- TaC (film): linear thermal expansion coefficient (measured) 6.61 10⁻⁶/K
- TiO2 (tetragonal, in the basal plane): linear thermal expansion coefficient (measured) 7.19 10⁻⁶/K
- Al (fcc, commercial-purity aluminium (1xxx series), 293 to 373 K): linear thermal expansion coefficient (measured) 23.6 10⁻⁶/K
- ZrW2O8 (ceramic, cubic, average across the structural transition, ambient to 500 C): linear thermal expansion coefficient (measured) -6.31 10⁻⁶/K
- CaO (1000 K): linear thermal expansion coefficient (measured) 13.6 10⁻⁶/K
- ZrO2 (monoclinic, along a, 300 to 1383 K): linear thermal expansion coefficient (measured) 8.7 10⁻⁶/K
- BN (hexagonal, pyrolytic, along a): linear thermal expansion coefficient (measured) 3 10⁻⁶/K
- Al6Si2O13 (mullite, orthorhombic, along a): linear thermal expansion coefficient (measured) 3.9 10⁻⁶/K
- SiC (ceramic, typical value): linear thermal expansion coefficient (measured) 4 10⁻⁶/K
- ZnSe (cubic, 300 K): linear thermal expansion coefficient (measured) 6.9 10⁻⁶/K
- CaMoO4 (I41/a, scheelite, along c, 298 to 623 K): linear thermal expansion coefficient (measured) 16.17 10⁻⁶/K
- BaTiO3 (293 K): linear thermal expansion coefficient (measured) 6.3 10⁻⁶/K
- SiC (α): linear thermal expansion coefficient (measured) 5 10⁻⁶/K
- Pd (commercial purity, 273 to 373 K): linear thermal expansion coefficient (measured) 11.7 10⁻⁶/K
- ThO2 (Fm-3m, fluorite, 273 to 1273 K): linear thermal expansion coefficient (measured) 9.3 10⁻⁶/K
- Cd (along c, 273 K): linear thermal expansion coefficient (measured) 54 10⁻⁶/K
- SiC (CVD, 3.190 g/cm3, 298 to 1523 K): linear thermal expansion coefficient (measured) 4.78 10⁻⁶/K
- ZrC (cubic): linear thermal expansion coefficient (measured) 6.74 10⁻⁶/K
- BeO (average over axes, (2a+c)/3, 301 to 1405 K): linear thermal expansion coefficient (measured) 9.57 10⁻⁶/K
- Ag0.9055In0.0945 (provisional evaluated values, well-annealed alloy, 1000 K): linear thermal expansion coefficient (measured) 26.3 10⁻⁶/K
- Nd (P63/mmc, α, double close-packed hexagonal, along c, 297 K): linear thermal expansion coefficient (measured) 13.5 10⁻⁶/K
- GaAs (78 to 290 K): linear thermal expansion coefficient (measured) 3.64 10⁻⁶/K
- Au (73 K): linear thermal expansion coefficient (measured) 9.1 10⁻⁶/K
- CsLa2Ti2NbO10 (P4/mmm, powder, Dion-Jacobson layered perovskite, tetragonal, along a, 313 to 1073 K): linear thermal expansion coefficient (measured) 11.9 10⁻⁶/K